Reported measurements

Measurements on VSb(SeO3)4 (Pa-3) yield a density of 4.4 g/cm³.
By experiment, one obtains for Zr (P63/mmc, hcp) a density of 6.5 g/cm³.
Measurements on Sb (grey) yield a density of 6.7 g/cm³.
Measurements on YbCl3(H2O)6 yield a density of 2.6 g/cm³.
Measurements on La2Zr1.4Ce0.6O7 (ceramic, theoretical X-ray density) yield a density of 6.2 g/cm³.
By experiment, one obtains for Gd4Si3S12 (monoclinic, calculated from X-ray cell) a density of 4.2 g/cm³.
Measurements on TbH2 (Fm-3m, fluorite) yield a density of 7.4 g/cm³.
Measurements on Ce (β (hexagonal)) yield a density of 6.7 g/cm³.